As measured, Ni (for Cu, 1116 to 1323 K) is found to have a diffusion prefactor D0 of 0.27 cm²/s.
As measured, Co0.95Mn0.05 (interdiffusion, ferromagnetic, 1133 K to Tc, for Co-Mn) is found to have a diffusion prefactor D0 of 7.8 cm²/s.
PbS (doped 0.5 mol% Bi2S3, variable composition, for Pb, 773 to 1073 K) was studied experimentally, and its diffusion prefactor D0 equals 1.5e-05 cm²/s.
Pb (for Pb, 463 to 543 K) was studied experimentally, and its diffusion prefactor D0 equals 1.2 cm²/s.
Au0.525Cd0.475 (for Au, 643 to 843 K) was studied experimentally, and its diffusion prefactor D0 equals 0.23 cm²/s.
Cu (fcc, low-temperature part of curved Arrhenius plot, for Cu, 1010 to 1352 K) was studied experimentally, and its diffusion prefactor D0 equals 0.13 cm²/s.
As measured, Fe0.8V0.2 (α, chemical diffusion, for V, 1223 to 1523 K) is found to have a diffusion prefactor D0 of 0.71 cm²/s.
Pu0.3Zr0.7 (intrinsic diffusion in alloy, for Zr) was studied experimentally, and its diffusion prefactor D0 equals 7.5 cm²/s.
CdSe (Cd pressure 0.1 atm, for Se, 973 to 1273 K) was studied experimentally, and its diffusion prefactor D0 equals 1.3e+08 cm²/s.
H2O (P63/mmc, Ih, lattice self-diffusion, for H2O) was studied experimentally, and its diffusion prefactor D0 equals 9.1 cm²/s.
CsBr (Pm-3m, CsCl structure, for Cs, 593 to 823 K) was studied experimentally, and its diffusion prefactor D0 equals 15 cm²/s.
As measured, ZnCr2O4 (for Cr) is found to have a diffusion prefactor D0 of 8.5 cm²/s.
As measured, Si (intrinsic diffusion conditions, for Ga) is found to have a diffusion prefactor D0 of 3.6 cm²/s.
Ni (for In, 1273 to 1663 K) was studied experimentally, and its diffusion prefactor D0 equals 6.8 cm²/s.
Cu (infinite dilution, for Ag) was studied experimentally, and its diffusion prefactor D0 equals 0.63 cm²/s.
As measured, Ag (volume self-diffusion, for Ag) is found to have a diffusion prefactor D0 of 0.9 cm²/s.